- Ni (298 K): Young's modulus (measured) 218 GPa